Experimental results

HgS (red, 2p3/2, ref Au 4f7/2 84.0 eV, for S) by measurement -> core-level binding energy 161.4 eV
PrBa0.5Sr0.5Co2O5 (Pm-3m, cubic perovskite, 2p3/2, Co3+ component; oxygen content 5+delta; one value for Ba-deficient series x=0-0.08, for Co) by measurement -> core-level binding energy 777.4 eV
Cu0.9Pd0.1 (3d3/2, for Pd) by measurement -> core-level binding energy 340.7 eV
In (4d5/2, relative to Fermi level, for In) by measurement -> core-level binding energy 16.7 eV
ZnO (3p3/2, for Zn) by measurement -> core-level binding energy 88.8 eV
Zn0.9Co0.1O (film, Co 2p3/2, nominal composition, sputtered at 60 W, C 1s at 285 eV, for Co) by measurement -> core-level binding energy 781.77 eV
Rb (3d3/2, for Rb) by measurement -> core-level binding energy 112 eV
Mg0.23Zn0.77O (P63mc, film, wurtzite, 2p1/2, for Zn) by measurement -> core-level binding energy 1044.2 eV